Laboratory data

| compound | unit cell, measured |
|---|---|
| Fe (Im-3m, film, bcc, out-of-plane, electrodeposited on GaAs at 64 C) | a = 2.865 Å |
| CaB6 (Pm-3m, CaB6 type) | a = 4.144 Å |
| In (f.c. tetragonal) | a = 4.599 Å, c = 4.947 Å |
| MoOCl3 (monoclinic) | a = 5.732 Å, b = 13.34 Å, c = 6.029 Å |
| CdO (cF8) | a = 4.69 Å |
| Cu4Hg3 (gamma brass type) | a = 9.419 Å |
| K2PtCl6 (Fm-3m) | a = 9.756 Å |
| K2SO4 (orthorhombic) | a = 10.028 Å, b = 7.435 Å |
| K(VO)3(P2O7)2 (β) | a = 7.865 Å, b = 10.01 Å, c = 16.271 Å |
| CaCsFe4As4 (P4/mmm, 1144) | a = 3.891 Å, c = 13.414 Å |
| SnSSe | c = 6.048 Å |
| CrIn2S4 (Fd-3m, spinel) | a = 10.59 Å |
| ThS1.76 (P63/m, Th7S12 type, Th-deficient Th7S12 phase, S/Th = 1.76) | a = 11.086 Å, c = 4.01 Å |
| Ba2TiSi2O8 (P4bm, fresnoite) | a = 8.52 Å, c = 5.21 Å |
| Ge (Fd-3m, diamond, undoped, 298 K) | a = 5.658 Å |
| WO2 (monoclinic, MoO2 type) | a = 5.56 Å, b = 4.884 Å, c = 5.546 Å |
| PrCd2 (hexagonal, CeCd2 type) | a = 5.035 Å, c = 3.466 Å |
| TaB2 (P6/mmm, C32, 66.3 at% B) | a = 3.097 Å, c = 3.225 Å |
| Mn3Al10 (hexagonal) | a = 7.543 Å, c = 7.898 Å |
| NbC0.81H0.40 (fcc) | a = 4.446 Å |
| Sb2AsS2 (paakkonenite) | a = 10.75 Å, b = 3.959 Å, c = 12.49 Å |
| La0.55Li0.35TiO3 (orthorhombic perovskite, rapidly cooled sample) | a = 5.435 Å, b = 7.694 Å, c = 5.437 Å |
| MnO (NaCl type, low temperature, pseudo-cubic crystallographic cell, not the doubled magnetic cell) | a = 4.43 Å |
| Tb4Ni10Ga21 (Ho4Ni10Ga21 type) | a = 20.84 Å, b = 15.44 Å, c = 4.094 Å |
| CrOOH (bracewellite) | a = 4.49 Å, b = 9.86 Å, c = 2.97 Å |
| YbPd2P2 (I4/mmm, powder, ThCr2Si2 type) | a = 4.088 Å, c = 9.721 Å |
| HgI2 (α, tetragonal) | a = 4.361 Å, c = 12.45 Å |
| CaCrO4(H2O) | a = 8.014 Å, b = 8.147 Å, c = 12.761 Å |
| Pb2Pt2O7 (Fd-3m, powder, pyrochlore, synthesised at 40 kbar, doubled cubic subcell) | a = 10.3 Å |
| Zr2Se3 (hexagonal, 298 K) | a = 3.757 Å, c = 18.63 Å |
| Pd22Cd78 (γ2, ~D8_1-3) | a = 9.92 Å |
| Pr2(SO4)3(H2O)8 (monoclinic) | a = 18.453 Å, b = 6.83 Å, c = 13.69 Å |